Reported measurements

Q: What unit cell has been measured for PrFe7 (defect Th2Zn17 type)?
A: a = 8.582 Å, c = 12.462 Å.

Task: give the experimental result for BaTiO3 (P4mm, tetragonal perovskite).
Answer: unit cell a = 3.99 Å, c = 4.03 Å